{"formula": "BaF2(HF)3 (at 589 nm, greatest principal value)", "source": "measured", "refractive index": 1.425}
{"formula": "Mn7Zn4(AsO4)2(SiO4)2(OH)8 (at 589 nm, kolicite, least principal value)", "source": "measured", "refractive index": 1.779}
{"formula": "NaUO2PO4(H2O)4 (at 589 nm, least principal value)", "source": "measured", "refractive index": 1.559}
{"formula": "LiAlFPO4 (at 589 nm, amblygonite, greatest principal value)", "source": "measured", "refractive index": 1.61}
{"formula": "BaCa(CO3)2 (at 589 nm, paralstonite, along c)", "source": "measured", "refractive index": 1.527}
{"formula": "SiO2 (at 1014 nm, quartz, greatest principal value)", "source": "measured", "refractive index": 1.5433}
{"formula": "AlBeSiO4(OH) (P21/c, at 589 nm, euclase, greatest principal value)", "source": "measured", "refractive index": 1.673}
{"formula": "CaFe3Si2O8(OH) (at 589 nm, ilvaite, least principal value)", "source": "measured", "refractive index": 1.727}
{"formula": "Si3N4 (amorphous, film, approximate value)", "source": "measured", "refractive index": 1.9}
{"formula": "CaCO3 (at 589 nm, aragonite, middle principal value)", "source": "measured", "refractive index": 1.681}
{"formula": "SiO2 (amorphous, silica glass, average index, visible light)", "source": "measured", "refractive index": 1.46}
{"formula": "CaF2 (at 435.8 nm)", "source": "measured", "refractive index": 1.4395}
{"formula": "LiYF4 (I41/a, at 633 nm, in the basal plane)", "source": "measured", "refractive index": 1.454}
{"formula": "CaCO3 (R-3c, at 435.8 nm, calcite, in the basal plane, 291 K)", "source": "measured", "refractive index": 1.6752}
{"formula": "Pb5(VO4)3Cl (at 589 nm, vanadinite, greatest principal value)", "source": "measured", "refractive index": 2.35}
{"formula": "MgO (film, at 550 nm, listed at 573 K, probably substrate temperature)", "source": "measured", "refractive index": 1.7}